Values from experiment

According to lab measurements, NaO2 (Pnnm, marcasite type (III), below -77 C) has a density of 2.25 g/cm³.
In the laboratory, BaSO4 (barite, 298 K) shows a density of 4.4 g/cm³.
In the laboratory, Os (specific gravity relative to water, 293 K) shows a density of 22.48 g/cm³.
According to lab measurements, RbAl(SeO4)2(H2O)12 (alum) has a density of 2.123 g/cm³.
According to lab measurements, CaB3O3(OH)5(H2O)4 (P21/m, inyoite) has a density of 1.883 g/cm³.
In the laboratory, Ag3AsO4 (cubic, 298 K) shows a density of 6.657 g/cm³.
According to lab measurements, Sn (gray tin) has a density of 5.75 g/cm³.
According to lab measurements, Lu0.3Y1.7SiO5 (Ce-doped) has a density of 4.9 g/cm³.
According to lab measurements, P2O4 (orthorhombic, 293 K) has a density of 2.539 g/cm³.
In the laboratory, Cu(BO2)2 (powder) shows a density of 3.86 g/cm³.
In the laboratory, SnO2 (cassiterite, average for mineral) shows a density of 6.9 g/cm³.
In the laboratory, Mn3B7O13Cl (chambersite, orthorhombic) shows a density of 3.49 g/cm³.
In the laboratory, CaSO4(H2O)0.5 (bassanite) shows a density of 2.7 g/cm³.
According to lab measurements, Cu (hard drawn) has a density of 8.94 g/cm³.
In the laboratory, Mg2CO3(OH)2(H2O)3 (artinite, 295.2 K) shows a density of 2.013 g/cm³.
In the laboratory, Cr (given as specific gravity) shows a density of 7.21 g/cm³.
According to lab measurements, SrBr2 (297 K) has a density of 4.2 g/cm³.
According to lab measurements, Po (given as specific gravity) has a density of 9.32 g/cm³.
According to lab measurements, Zr (extruded) has a density of 6.5 g/cm³.
In the laboratory, Mg6Al2(CO3)(OH)16(H2O)4 (hydrotalcite) shows a density of 2.02 g/cm³.
In the laboratory, TiO2 (rutile, average for natural mineral samples) shows a density of 4.25 g/cm³.
In the laboratory, ICl (P21/c, α, 273 K) shows a density of 3.85 g/cm³.
According to lab measurements, Li3Sb (290 K) has a density of 3.2 g/cm³.
According to lab measurements, BaDy2S4 (Pnma, CaFe2O4 type) has a density of 5.46 g/cm³.
According to lab measurements, (Ca2Al(OH)6)2SO4(H2O)6 (R-3) has a density of 2.03 g/cm³.
In the laboratory, Zn (hex) shows a density of 7.14 g/cm³.
According to lab measurements, IrAs3 (Im-3, skutterudite, 298 K) has a density of 9.12 g/cm³.
In the laboratory, Fe3Al2(SiO4)3 (garnet, given as specific gravity) shows a density of 4.2 g/cm³.
According to lab measurements, CuCo2S4 (Fd-3m, carrollite (spinel)) has a density of 4.65 g/cm³.
According to lab measurements, BiVO4 (I41/amd, dreyerite) has a density of 6.25 g/cm³.
According to lab measurements, Al (commercial purity 1100-O) has a density of 2.71 g/cm³.
In the laboratory, Nd7Al3Si8N20O (trigonal, calculated from X-ray cell) shows a density of 5.596 g/cm³.